| composition | unit cell, experimental |
|---|---|
| TmFeZn5O8 (R-3m, (1,5)-type) | a = 3.315 Å, c = 56.61 Å |
| BaY2Se4 (CaFe2O4 type) | a = 12.72 Å, b = 15.1 Å, c = 4.22 Å |